## Po (α, 298 K)
Experimental results
density: 9.142 g/cm³

## Ti
Experimental results
density: 4.48 g/cm³

## Cd (distorted hexagonal)
Experimental results
density: 8.65 g/cm³

## Pb4AgSb4S10 (zoubekite, calculated from X-ray cell)
Experimental results
density: 5.21 g/cm³

## CaO (298 K)
Experimental results
density: 3.345 g/cm³

## CuAl6(PO4)4(OH)8(H2O)4 (polycrystal, turquoise)
Experimental results
density: 2.76 g/cm³

## CuNd3SnSe7 (hexagonal, calculated from lattice parameters)
Experimental results
density: 6.4953 g/cm³

## Ag0.95Pd0.05
Experimental results
density: 10.5 g/cm³

## Cu(UO2)2(SiO3)2(OH)2(H2O)5 (P-1, cuprosklodowskite)
Experimental results
density: 3.85 g/cm³

## Cs2Hg6S7 (tetragonal, calculated from X-ray cell)
Experimental results
density: 6.94 g/cm³

## Y3Al5O12 (Ia-3d, garnet, Nd-doped laser crystal)
Experimental results
density: 4.56 g/cm³

## KBr (solid at melting point, 1003 K)
Experimental results
density: 2.473 g/cm³

## Ba(Lu0.5Pa0.5)O3 (perovskite-type)
Experimental results
density: 7.924 g/cm³

## Ar (solid, solid at melting point)
Experimental results
density: 1.622 g/cm³

## NaNdP4O12 (P21/c, monoclinic)
Experimental results
density: 3.43 g/cm³

## Cu2NiSn3S8 (cubic, calculated from X-ray cell)
Experimental results
density: 4.85 g/cm³